{"formula": "TiSi2 (for P, 823 to 1073 K)", "source": "experimental", "activation energy of diffusion [eV]": 2}
{"formula": "RbAl11O17 (β-alumina, self-diffusion of the mobile ion, for Rb)", "source": "experimental", "activation energy of diffusion [eV]": 0.312}
{"formula": "SiC (heavily Al-doped p-type, for B)", "source": "experimental", "activation energy of diffusion [eV]": 3.4}
{"formula": "InAs (for Mg, 873 to 1173 K)", "source": "experimental", "activation energy of diffusion [eV]": 1.17}
{"formula": "Ge (for B)", "source": "experimental", "activation energy of diffusion [eV]": 4.6}
{"formula": "Xe (solid, for Xe)", "source": "experimental", "activation energy of diffusion [eV]": 0.321}
{"formula": "Ta (bcc, for Ta)", "source": "experimental", "activation energy of diffusion [eV]": 4.4}
{"formula": "SiC (for He, 1073 to 1323 K)", "source": "experimental", "activation energy of diffusion [eV]": 1.14}
{"formula": "Au (fcc, for Au)", "source": "experimental", "activation energy of diffusion [eV]": 1.83}
{"formula": "Nb (Im-3m, bcc, self-diffusion, component assigned to monovacancy mechanism, for Nb)", "source": "experimental", "activation energy of diffusion [eV]": 4.11}
{"formula": "Ti (dilute, for U, 1188 to 1473 K)", "source": "experimental", "activation energy of diffusion [eV]": 1.28}
{"formula": "ZrC (for C)", "source": "experimental", "activation energy of diffusion [eV]": 4.9}
{"formula": "Y (α, for N, 1508 to 1733 K)", "source": "experimental", "activation energy of diffusion [eV]": 2.6019}
{"formula": "Si (substitutional carbon, for C)", "source": "experimental", "activation energy of diffusion [eV]": 3}
{"formula": "Si (interstitial oxygen, 350 C to melting point, for O)", "source": "experimental", "activation energy of diffusion [eV]": 2.53}
{"formula": "Au0.5Ni0.5 (for Au, 1078 to 1213 K)", "source": "experimental", "activation energy of diffusion [eV]": 1.882}
{"formula": "Au (approximate value, for Au)", "source": "experimental", "activation energy of diffusion [eV]": 1.8}
{"formula": "Fe (bcc, for Si)", "source": "experimental", "activation energy of diffusion [eV]": 2.07}
{"formula": "Al (lattice self-diffusion, for Al)", "source": "experimental", "activation energy of diffusion [eV]": 1.26}
{"formula": "Si (intrinsic, for P)", "source": "experimental", "activation energy of diffusion [eV]": 3.66}
{"formula": "PbSe (1e+18 carriers per cm³, for Cd)", "source": "experimental", "activation energy of diffusion [eV]": 2}
{"formula": "Ge (Fd-3m, diamond, for Ge)", "source": "experimental", "activation energy of diffusion [eV]": 3.1}
{"formula": "Ti0.95Nb0.05 (for Nb, 1203 to 1533 K)", "source": "experimental", "activation energy of diffusion [eV]": 1.29}
{"formula": "GaAs (for Cd)", "source": "experimental", "activation energy of diffusion [eV]": 2.43}
{"formula": "Al (for Zn, 688 to 928 K)", "source": "experimental", "activation energy of diffusion [eV]": 1.22}
{"formula": "Fe (Im-3m, ferrite (α), for O)", "source": "experimental", "activation energy of diffusion [eV]": 0.99955}
{"formula": "SiC (P63mc, 6H, for B, 2073 to 2523 K)", "source": "experimental", "activation energy of diffusion [eV]": 5.6}
{"formula": "NaCl (for Rb, 872 to 1060 K)", "source": "experimental", "activation energy of diffusion [eV]": 2.11}
{"formula": "Ni (dilute solute, chemical diffusion, for Al)", "source": "experimental", "activation energy of diffusion [eV]": 2.7776}
{"formula": "Ag (dilute impurity, for Cd)", "source": "experimental", "activation energy of diffusion [eV]": 1.81}
{"formula": "Ge (for Ge)", "source": "experimental", "activation energy of diffusion [eV]": 3.1}
{"formula": "CdTe (for Cu, 563 to 623 K)", "source": "experimental", "activation energy of diffusion [eV]": 0.64}